Experimental results

composition, source, microindentation hardness [kgf/mm²]
"ZrC (Fm-3m, NaCl type (B1))", measured, 2090
YbC2 (load 400 g), measured, 168
AlSb, measured, 400
TiC0.96 (load 50 g), measured, 3170
Ce2S3, measured, 403
TiN (fcc), measured, 1994
TiB2 (hexagonal), measured, 3480
Al6Si2O13 (mullite), measured, 1500
HfC (cubic), measured, 2650
"Mn3Ga2Ge3O12 (Ia-3d, garnet, 50 g load, hydrothermally grown)", measured, 1050
Mo2C (hexagonal), measured, 1499
TiC0.79 (load 50 g), measured, 2570
"AlAs (F-43m, sphalerite)", measured, 500
"AgHgAsS3 (laffittite, 25 g load, average)", measured, 115
"InSb (F-43m, polycrystal, zincblende)", measured, 217
NbC0.98 (carbide phase in Co-cemented carbide), measured, 1750
V3Ge, measured, 1540
"ZrO2 (film, deposited at 1400 °C)", measured, 1000
CeSi2 (load 40-100 g), measured, 520
MoC (load 100 g), measured, 1500
Fe3C (approximate value), measured, 860
"ZrC (fcc, 50 gf load)", measured, 2700
"TaC (polycrystal, load 80-100 g, 10 s; hot-pressed and annealed)", measured, 1540
"Ga2Se3 (zinc blende, 20 g load)", measured, 316
"Cr3Si (polycrystal, matrix of porous hot-pressed billet with Cr particles, 150 h milled 6:1, oxygen contaminated)", measured, 1187
"InP (zinc blende, 20 g load)", measured, 430
TiC (1073 K), measured, 500
LiF, measured, 103
"MnS (Fm-3m, NaCl type)", measured, 170
Al (metal side of diffusion-annealed Al-Cu joint), measured, 38
Cr7C3, measured, 1336
"Cr23C6 (Fm-3m, D8_4, 50 g load)", measured, 1650